Pd2Si (Bloch-Grüneisen fit, current along given direction, along c, resistivity) by measurement -> Debye temperature 200 K
Pt (Debye fit near T/theta = 0.3, calorimetric) by measurement -> Debye temperature 225 K
Cs8Na16Ge136 (type-II clathrate, diffraction) by measurement -> Debye temperature 230 K
SrF2 (Fm-3m, CaF2 type, calorimetric) by measurement -> Debye temperature 418 K
Mo2C (per gram-atom of alloy, calorimetric) by measurement -> Debye temperature 569 K
KBr (from room-temperature elastic constants, elastic, 298 K) by measurement -> Debye temperature 179 K
CuCl (F-43m, sphalerite, calculated from elastic constants, elastic, 300 K) by measurement -> Debye temperature 141 K
Cu (approximate value, for use between 4 and 300 K) by measurement -> Debye temperature 310 K
Al (elastic) by measurement -> Debye temperature 428.4 K
Er (approximate value) by measurement -> Debye temperature 167 K
KCl0.62Br0.38 (elastic) by measurement -> Debye temperature 201 K
Se (from measurements near half the Debye temperature) by measurement -> Debye temperature 150 K
NaCl (elastic, 600 K) by measurement -> Debye temperature 278 K
Ag (from T^3 law near 0 K, calorimetric) by measurement -> Debye temperature 226 K
NiO (Fm-3m, NaCl-type, T -> 0 K) by measurement -> Debye temperature 595 K
Hg (solid, effective value at T near half the Debye temperature, calorimetric) by measurement -> Debye temperature 100 K
Mo (Im-3m, bcc (β), calorimetric) by measurement -> Debye temperature 470 K
KCl0.62Br0.38 (calorimetric) by measurement -> Debye temperature 202 K
Pb (low-temperature limit T to 0, calorimetric) by measurement -> Debye temperature 107 K
InSb (low-temperature limit, calorimetric) by measurement -> Debye temperature 206 K
YB66 (Fm-3c, from elastic constants, elastic) by measurement -> Debye temperature 1300 K
Cu (limit T to 0 K, calorimetric, 0 K) by measurement -> Debye temperature 345.1 K
SrO (Fm-3m, rock salt, Hill average of single-crystal elastic constants, elastic, 296 K) by measurement -> Debye temperature 438.5 K
Lu (at 0 K, calorimetric) by measurement -> Debye temperature 183.2 K